Experimental results

Researchers measured InSb (300 K) and found that its linear thermal expansion coefficient is 5.1 10⁻⁶/K.

When Fe3O4 (293 K) is measured, the linear thermal expansion coefficient is 8 10⁻⁶/K.

When Cu (annealed, 293 K) is measured, the linear thermal expansion coefficient is 16 10⁻⁶/K.

When CaCO3 (R-3c, calcite, mean, measured up to 524 C, along a) is measured, the linear thermal expansion coefficient is -3.7 10⁻⁶/K.